{"formula": "Cu2ZnSnS4 (film, 2p1/2, solution-grown film, for S)", "source": "measured", "core-level binding energy [eV]": 163.1}
{"formula": "Ni(OH)2 (2p3/2, C 1s reference 284.6 eV, for Ni)", "source": "measured", "core-level binding energy [eV]": 856.2}
{"formula": "C (1s, vapour-grown carbon fibre, not heat treated, for C)", "source": "measured", "core-level binding energy [eV]": 284.5}
{"formula": "BN (P63/mmc, hexagonal, B 1s, relative to Fermi level, for B)", "source": "measured", "core-level binding energy [eV]": 190.6}
{"formula": "Ga (3s, for Ga)", "source": "measured", "core-level binding energy [eV]": 159.4}
{"formula": "Si (2p, relative to Au 4f7/2 at 83.8 eV, for Si)", "source": "measured", "core-level binding energy [eV]": 99.4}
{"formula": "Cs (5p3/2, for Cs)", "source": "measured", "core-level binding energy [eV]": 12.1}
{"formula": "CuO (O 1s, for O)", "source": "measured", "core-level binding energy [eV]": 530.3}
{"formula": "Ba (4d3/2, for Ba)", "source": "measured", "core-level binding energy [eV]": 93}
{"formula": "Bi (5d3/2, for Bi)", "source": "measured", "core-level binding energy [eV]": 26.94}
{"formula": "Pt (4f7/2, for Pt)", "source": "measured", "core-level binding energy [eV]": 71.2}
{"formula": "Tm2O3 (5p, for Tm)", "source": "measured", "core-level binding energy [eV]": 32}
{"formula": "Cu (3p, 1/2 and 3/2 unresolved, for Cu)", "source": "measured", "core-level binding energy [eV]": 75}
{"formula": "V (L3 (2p3/2), for V)", "source": "measured", "core-level binding energy [eV]": 512.9}
{"formula": "LiF (1s, for F)", "source": "measured", "core-level binding energy [eV]": 684.9}
{"formula": "HfO2 (film, 4f7/2, Hf4+ component, for Hf)", "source": "measured", "core-level binding energy [eV]": 17.16}